Laboratory data

compound, source, thermal conductivity [W/(m K)]
Be (293 K), experimental, 210
U0.10Th0.90O2 (1000 K), experimental, 3.8
Au (fcc), experimental, 318
"MgAl2O4 (ceramic, spinel, 373 K)", experimental, 15.1